RbCN (cubic) | experimental | unit cell a = 6.82 Å
NdBa2Cu3O6.69 (tetragonal, annealed in vacuum) | experimental | unit cell a = 3.893 Å, c = 11.882 Å
Cr2B (orthorhombic) | experimental | unit cell a = 14.7 Å, b = 7.34 Å, c = 4.29 Å
Ca (Fm-3m, α (fcc), 298 K) | experimental | unit cell a = 5.576 Å
(La0.18Sm0.20Dy0.18Er0.18Y0.26)2O3 (P63/mmc, polycrystal, H-type hexagonal, 2527 K) | experimental | unit cell a = 3.869 Å, c = 6.168 Å
BaCo2P2 (I4/mmm, polycrystal, ThCr2Si2 type) | experimental | unit cell a = 3.804 Å, c = 12.419 Å
Cu2Ge0.66Sn0.34Se3 (cubic) | experimental | unit cell a = 5.6 Å
K2(NpO2)3B10O16(OH)2(NO3)2 | experimental | unit cell a = 6.599 Å, b = 16.026 Å, c = 11.053 Å
GdY5Fe23 (Fm-3m, powder, Th6Mn23 type) | experimental | unit cell a = 12.097 Å
AlN (P63mc, film, wurtzite, c-plane epitaxial film on sapphire, slight compressive strain) | experimental | unit cell c = 4.982 Å
Ca(Pr0.5Nb0.5)O3 (monoclinic) | experimental | unit cell a = 4.06 Å, b = 4.05 Å, c = 4.06 Å
Ni12P5 (I4/m, LT, Ni12P5 type, annealed at 850 C) | experimental | unit cell a = 8.65 Å